Measured properties

## Hg6Si2O7 (edgarbaileyite)
Measured results
unit cell: a = 11.76 Å, b = 7.68 Å, c = 5.99 Å

## CaAl2O4 (monoclinic)
Measured results
unit cell: a = 8.7 Å, b = 8.09 Å, c = 15.21 Å

## Hg0.4Ce0.5Sr2.5Ca0.5Cu2.1O7 (1212)
Measured results
unit cell: a = 7.63 Å, b = 3.81 Å, c = 12.19 Å

## K2RbC60 (polycrystal)
Measured results
unit cell: a = 14.24 Å

## RbCuCrF6 (powder, cubic)
Measured results
unit cell: a = 10.17 Å

## SiO2 (low cristobalite (α), tetragonal)
Measured results
unit cell: a = 4.97 Å, c = 6.93 Å

## Er (P63/mmc, hcp, 298 K)
Measured results
unit cell: a = 3.55 Å, c = 5.6 Å

## Ba(Zn0.5W0.5)O3 (Fm-3m, (NH4)3FeF6 type)
Measured results
unit cell: a = 8.12 Å